Measured properties

As measured, Fe0.714Co0.286 (polycrystal, bcc, ferromagnetic, for Co, 903 to 1083 K) is found to have an activation energy of diffusion of 47 kcal/mol. As measured, ZrC0.70 (for C, 2500 to 3100 K) is found to have an activation energy of diffusion of 164 kcal/mol. Ag0.83Au0.17 (for Au, 903 to 1283 K) was studied experimentally, and its activation energy of diffusion equals 47 kcal/mol. As measured, Ti (Im-3m, β (bcc), low-temperature range of non-Arrhenius data, for Fe, 1173 to 1523 K) is found to have an activation energy of diffusion of 32 kcal/mol. As measured, Al0.833Zn0.167 (polycrystal, for Zn, 633 to 798 K) is found to have an activation energy of diffusion of 25 kcal/mol. As measured, W (for C, 1773 to 2073 K) is found to have an activation energy of diffusion of 38 kcal/mol. Co (polycrystal, from Tc up to 1519 K, for Mn) was studied experimentally, and its activation energy of diffusion equals 52 kcal/mol. As measured, Al0.371Zn0.629 (polycrystal, for Zn, 598 to 678 K) is found to have an activation energy of diffusion of 20 kcal/mol. As measured, Cu0.72Zn0.28 (α, intrinsic diffusion coefficient in alloy, for Zn, 973 to 1183 K) is found to have an activation energy of diffusion of 41 kcal/mol. As measured, Au0.49Zn0.51 (β′ (ordered), for Au, 701 to 923 K) is found to have an activation energy of diffusion of 27 kcal/mol. As measured, TiO2 (slightly reduced, in 0.001-760 torr O2, for O, 983 to 1573 K) is found to have an activation energy of diffusion of 60 kcal/mol. Ti0.9Cr0.1 (for Cr, 1173 to 1473 K) was studied experimentally, and its activation energy of diffusion equals 40 kcal/mol. As measured, Ti (polycrystal, beta, low-energy term of two-exponential fit, for Fe, 1173 to 1873 K) is found to have an activation energy of diffusion of 32 kcal/mol. U (Im-3m, polycrystal, γ, for Mn, 1060 to 1212 K) was studied experimentally, and its activation energy of diffusion equals 14 kcal/mol. As measured, Pb (for Na, 522 to 586 K) is found to have an activation energy of diffusion of 28 kcal/mol. Cd (for Pb, in the basal plane, 513 to 571 K) was studied experimentally, and its activation energy of diffusion equals 16 kcal/mol. Zn0.9897Cu0.0103 (for Zn, along c) was studied experimentally, and its activation energy of diffusion equals 20 kcal/mol. As measured, Al0.469Ni0.531 (polycrystal, for Co, 1323 to 1623 K) is found to have an activation energy of diffusion of 68 kcal/mol. As measured, Mg (P63/mmc, hcp, for Mg, along c, 740 to 908 K) is found to have an activation energy of diffusion of 32 kcal/mol. As measured, Mo0.2U0.8 (γ, interdiffusion, for Mo, 1123 to 1323 K) is found to have an activation energy of diffusion of 39 kcal/mol. As measured, Pd0.553Au0.447 (foil prehistory unknown, for H) is found to have an activation energy of diffusion of 7.3 kcal/mol. Ni0.951Ti0.049 (for Fe, 1223 to 1523 K) was studied experimentally, and its activation energy of diffusion equals 63 kcal/mol. Li (polycrystal, purity listed as 92.5%, for In, 353 to 448 K) was studied experimentally, and its activation energy of diffusion equals 16 kcal/mol. As measured, Pb0.8973Tl0.1027 (polycrystal, for Pb, 479 to 596 K) is found to have an activation energy of diffusion of 25 kcal/mol. As measured, Fe0.992Al0.008 (for Fe, 1273 to 1523 K) is found to have an activation energy of diffusion of 75 kcal/mol. Pb0.95Tl0.05 (for Pb, 480 to 596 K) was studied experimentally, and its activation energy of diffusion equals 26 kcal/mol. As measured, Ti (α, chemical diffusion, for N, 1623 to 1973 K) is found to have an activation energy of diffusion of 57 kcal/mol. TiO2 (P42/mnm, rutile, for Ti) was studied experimentally, and its activation energy of diffusion equals 57 kcal/mol. W (bcc, low-temperature term of two-exponential fit, for W) was studied experimentally, and its activation energy of diffusion equals 114 kcal/mol. Cd (for Cd) was studied experimentally, and its activation energy of diffusion equals 19 kcal/mol. As measured, ZnO (for Zn, 1273 to 1543 K) is found to have an activation energy of diffusion of 44 kcal/mol. V (high-temperature self-diffusion, for V) was studied experimentally, and its activation energy of diffusion equals 92 kcal/mol.